Fe56Co7Ni7Zr8Ta2B20 (amorphous, bulk metallic glass, annealed 300 s at 800 K) | lab-measured | saturation magnetisation 0.74 T
Fe (commercially pure, 99.8% Fe; listed as maximum induction) | lab-measured | saturation magnetisation 2.14 T
BaSc0.6Fe11.4O19 (film, magnetoplumbite, polycrystalline film, 5.2 um thick) | lab-measured | saturation magnetisation 0.385 T
Ba4Zn2Fe36O60 (U-type hexagonal ferrite, 293 K) | lab-measured | saturation magnetisation 0.371 T
Ba2Co2Fe12O22 (Y-type hexaferrite, 298 K) | lab-measured | saturation magnetisation 0.232 T
Gd0.21(Fe0.94Co0.06)0.79 (amorphous, film, evaporated film, 298 K) | lab-measured | saturation magnetisation 0.16 T
Co77Cr23 (P63/mmc, film, hcp, 100 nm thick film, 298 K) | lab-measured | saturation magnetisation 0.402 T
Fe2O3 (cubic spinel, approximate, acicular particles) | lab-measured | saturation magnetisation 0.503 T